(La0.75Tb0.25)0.667Ca0.333MnO3 (approximate, quasi-ferromagnet with finite correlation length) by measurement -> Curie temperature 60 K
Gd0.56Nb0.44 (amorphous) by measurement -> Curie temperature 48 K